## U2N3 (Ia-3, Sc2O3 type)
Experimental results
unit cell: a = 10.67 Å

## Ta3Co1.5Al1.5C (Fd-3m, eta (filled Ti2Ni type))
Experimental results
unit cell: a = 11.53 Å

## NiZn (P4/mmm, L10)
Experimental results
unit cell: a = 3.9 Å, c = 3.22 Å

## Fe0.845N0.155 (ε, hexagonal)
Experimental results
unit cell: a = 2.62 Å, c = 4.32 Å

## KHS (Fm-3m, B1 (rock-salt), high-temperature phase, above 180 C)
Experimental results
unit cell: a = 6.62 Å

## PbZrO3 (orthorhombic perovskite, 298 K)
Experimental results
unit cell: a = 5.884 Å, b = 11.787 Å, c = 8.231 Å

## CsZnPrTe3 (orthorhombic, 153 K)
Experimental results
unit cell: a = 4.49 Å, b = 16.647 Å, c = 11.929 Å

## KNaFeSi4O10 (phenaxite)
Experimental results
unit cell: a = 6.98 Å, b = 8.24 Å, c = 9.98 Å